AlN (1773 K) was studied experimentally, and its thermal conductivity equals 27 W/(m K).
As measured, Al(OH)3 (polycrystal, gibbsite, 298 K) is found to have a thermal conductivity of 2.6 W/(m K).
Mo (293 K) was studied experimentally, and its thermal conductivity equals 152 W/(m K).
As measured, Mg (at either 0 C or 20 C, 273 to 293 K) is found to have a thermal conductivity of 172 W/(m K).
Si3N4 (ceramic, pressureless sintered, 293 K) was studied experimentally, and its thermal conductivity equals 30 W/(m K).
As measured, Zr0.85Y0.3O2.15 (Fm-3m, cubic zirconia, ZrO2 with 15 mol% Y2O3, 293 K) is found to have a thermal conductivity of 1.8 W/(m K).
TiB2 (ceramic, 298 K) was studied experimentally, and its thermal conductivity equals 96 W/(m K).
As measured, ThO2 (ceramic, dense, fine-grained, typical value, 773 K) is found to have a thermal conductivity of 6 W/(m K).
Ru (194 K) was studied experimentally, and its thermal conductivity equals 120 W/(m K).
As measured, Si (bulk, 298 K) is found to have a thermal conductivity of 148 W/(m K).
Al2O3 (ceramic, corundum, sintered, density 3.8-3.9 g/cm3) was studied experimentally, and its thermal conductivity equals 19.7 W/(m K).
As measured, SiC (F-43m, zincblende) is found to have a thermal conductivity of 200 W/(m K).
As measured, Ce3Pd20Si6 (Fm-3m, total, about one third electronic, 20 K) is found to have a thermal conductivity of 3 W/(m K).
Y (in the basal plane, 80 K) was studied experimentally, and its thermal conductivity equals 13.3 W/(m K).
As measured, BN (hexagonal, pyrolytic, along a) is found to have a thermal conductivity of 84 W/(m K).
As measured, W (1773 K) is found to have a thermal conductivity of 105 W/(m K).
VC0.76 (293 K) was studied experimentally, and its thermal conductivity equals 8.2 W/(m K).
Nb (smoothed by polynomial fit, 298 K) was studied experimentally, and its thermal conductivity equals 53.721 W/(m K).
As measured, Yb0.05Y0.95AlO3 (along a, 150 K) is found to have a thermal conductivity of 13.5 W/(m K).
As measured, Si3N4 (ceramic, hexagonal) is found to have a thermal conductivity of 18.4 W/(m K).
Bi5.95Ce0.05Cu2Se3.6Cl0.4O6 (polycrystal, total, perpendicular to sintering pressure, 300 K) was studied experimentally, and its thermal conductivity equals 0.88 W/(m K).
H2O (ice, 273 K) was studied experimentally, and its thermal conductivity equals 2.09 W/(m K).
As measured, Mg (hcp, 300 K) is found to have a thermal conductivity of 156 W/(m K).
Y3Al5O12 (Nd-doped laser crystal) was studied experimentally, and its thermal conductivity equals 10.3 W/(m K).
As measured, Ba8Ga15Si31 (5.6e+20 carriers per cm³, type I clathrate, lattice part, 298 K) is found to have a thermal conductivity of 1.2 W/(m K).
As measured, Os (smoothed fit to data, 250 K) is found to have a thermal conductivity of 87.702 W/(m K).
C (diamond, natural isotopes, 1% C13, 298 K) was studied experimentally, and its thermal conductivity equals 2000 W/(m K).
As measured, Sm2O3 (1273 K) is found to have a thermal conductivity of 2.1 W/(m K).
As measured, Si3N4 (β, single grain in sintered ceramic, from measured diffusivity, along c, 298 K) is found to have a thermal conductivity of 180 W/(m K).
Al (100 K) was studied experimentally, and its thermal conductivity equals 303 W/(m K).
TaC (Fm-3m, NaCl type) was studied experimentally, and its thermal conductivity equals 21 W/(m K).
As measured, Cu (873 K) is found to have a thermal conductivity of 353.1 W/(m K).